Q: What thermal conductivity has been measured for Cu (973 K)?
A: 350 W/(m K).

Q: What thermal conductivity has been measured for Mo (873 K)?
A: 106 W/(m K).

Task: give the experimental result for Mo5Si3 (293 K).
Answer: thermal conductivity 21.8 W/(m K)

Q: What thermal conductivity has been measured for Nb (2700 K)?
A: 102 W/(m K).

Task: give the experimental result for CaF2 (cubic, 250 K).
Answer: thermal conductivity 13 W/(m K)

Task: give the experimental result for MgO (Fm-3m, NaCl type).
Answer: thermal conductivity 40.6 W/(m K)

Task: give the experimental result for Pb0.97In0.03Te (film, n-type, polycrystalline film, total, 300 K).
Answer: thermal conductivity 1.3 W/(m K)

Task: give the experimental result for TiO2 (P42/mnm, rutile, along c, 311 K).
Answer: thermal conductivity 9.69 W/(m K)